Measured properties

IrO2 (P42/mnm, rutile, A1g, highest of Raman-active modes only) by measurement -> highest zone-centre phonon 752 cm⁻¹
EuB6 (Pm-3m, A1g, highest of the Raman-active modes, 300 K) by measurement -> highest zone-centre phonon 1238 cm⁻¹
AlAs (F-43m, film, zinc blende, LO, 0.5 um layer on GaAs, 37 K) by measurement -> highest zone-centre phonon 404 cm⁻¹
HgI2 (red, B1g mode; some weaker modes not observed) by measurement -> highest zone-centre phonon 144 cm⁻¹
As (A1g mode, crystalline arsenic) by measurement -> highest zone-centre phonon 257 cm⁻¹
Bi2Se3 (bulk A1g(2) mode, cooled in He-flow cryostat) by measurement -> highest zone-centre phonon 180 cm⁻¹
Cu2ZnSnSe4 (film, kesterite, 298 K) by measurement -> highest zone-centre phonon 255 cm⁻¹
GaN (P63mc, wurtzite, E1(LO) mode) by measurement -> highest zone-centre phonon 743 cm⁻¹
CoF2 (P42/mnm, rutile, Eu LO) by measurement -> highest zone-centre phonon 529 cm⁻¹
CuGaS2 (I-42d, chalcopyrite, B2 LO mode) by measurement -> highest zone-centre phonon 401 cm⁻¹
CaF2 (Fm-3m, fluorite, F1u LO mode) by measurement -> highest zone-centre phonon 482 cm⁻¹
AlN (P63mc, film, wurtzite, E1(LO), heteroepitaxial, residual stress) by measurement -> highest zone-centre phonon 912 cm⁻¹